Task: give the experimental result for Mg0.84Fe0.16SiO3 (orthorhombic (bronzite)).
Answer: elastic constant C44 83 GPa

Task: give the experimental result for Tl (P63/mmc, alpha, hcp, adiabatic, 295 K).
Answer: elastic constant C44 7.3 GPa

Task: give the experimental result for W (adiabatic, 0 K).
Answer: elastic constant C44 163 GPa

Q: What elastic constant C44 has been measured for ZnSe (298 K)?
A: 44 GPa.

Task: give the experimental result for SiO2 (α quartz).
Answer: elastic constant C44 58 GPa

Q: What elastic constant C44 has been measured for CaCO3 (aragonite)?
A: 41 GPa.

Task: give the experimental result for Th (cubic, 300 K).
Answer: elastic constant C44 48 GPa

Task: give the experimental result for Cu (300 K).
Answer: elastic constant C44 75 GPa

Q: What elastic constant C44 has been measured for AgCl (295 K)?
A: 6.2 GPa.

Q: What elastic constant C44 has been measured for SiO2 (quartz)?
A: 59 GPa.

Task: give the experimental result for V8C7.
Answer: elastic constant C44 159 GPa

Task: give the experimental result for InAs (zincblende, 300 K).
Answer: elastic constant C44 40 GPa

Task: give the experimental result for CdTe (F-43m, zinc blende).
Answer: elastic constant C44 20 GPa

Task: give the experimental result for Na (adiabatic, 90 K).
Answer: elastic constant C44 5.9 GPa

Task: give the experimental result for CaF2.
Answer: elastic constant C44 34 GPa

Q: What elastic constant C44 has been measured for UBe13 (298 K)?
A: 134 GPa.

Q: What elastic constant C44 has been measured for LiF (Fm-3m, NaCl type, 298 K)?
A: 64 GPa.

Q: What elastic constant C44 has been measured for SiC (F-43m, 3C)?
A: 256 GPa.

Task: give the experimental result for Nb (298 K).
Answer: elastic constant C44 29 GPa

Q: What elastic constant C44 has been measured for Mg2SiO4 (forsterite, adiabatic, 298 K)?
A: 67 GPa.

Task: give the experimental result for W (Im-3m, bcc, 298 K).
Answer: elastic constant C44 161 GPa

Task: give the experimental result for Hg (trigonal, 83 K).
Answer: elastic constant C44 13 GPa

Task: give the experimental result for GaSe (P-6m2, ε).
Answer: elastic constant C44 12 GPa

Task: give the experimental result for YNi2B2C (300 K).
Answer: elastic constant C44 67 GPa

Task: give the experimental result for H2O (ice I, 270 K).
Answer: elastic constant C44 3 GPa

Q: What elastic constant C44 has been measured for HIO3 (orthorhombic, 293 K)?
A: 18 GPa.

Task: give the experimental result for Al (from elastic measurements).
Answer: elastic constant C44 28 GPa

Task: give the experimental result for K.
Answer: elastic constant C44 2.6 GPa

Q: What elastic constant C44 has been measured for NaCl (Fm-3m, rock-salt, 293 K)?
A: 13 GPa.

Task: give the experimental result for CaF2 (cubic, 298 K).
Answer: elastic constant C44 34 GPa

Q: What elastic constant C44 has been measured for InSb (F-43m, cubic ZnS structure)?
A: 30 GPa.